Task: give the experimental result for FeSi2 (298 K).
Answer: heat capacity 65.7 J/(mol K)

Q: What heat capacity has been measured for Ca3(PO4)2 (298 K)?
A: 228.57 J/(mol K).

Q: What heat capacity has been measured for RbBr (Fm-3m, B1, 298 K)?
A: 53.03 J/(mol K).

Task: give the experimental result for ZrSiO4 (I41/amd, zircon, 294 to 324 K).
Answer: heat capacity 101 J/(mol K)

Task: give the experimental result for MgAl2O4 (Fd-3m, spinel, 298 K).
Answer: heat capacity 115 J/(mol K)

Task: give the experimental result for K (273 to 295 K).
Answer: heat capacity 30.8 J/(mol K)

Q: What heat capacity has been measured for Dy (P63/mmc, hcp, 298 K)?
A: 27.7 J/(mol K).

Task: give the experimental result for Co(OH)2 (β, 298 K).
Answer: heat capacity 97.1 J/(mol K)

Q: What heat capacity has been measured for Ag (mean over 0-100 °C, 273 to 373 K)?
A: 25.9 J/(mol K).

Task: give the experimental result for Na2CO3 (monoclinic, 298 K).
Answer: heat capacity 110.5 J/(mol K)

Q: What heat capacity has been measured for Fe3C (Pnma, cementite, 298 K)?
A: 107.12 J/(mol K).

Task: give the experimental result for Ba3N2 (298.15 K).
Answer: heat capacity 117.2 J/(mol K)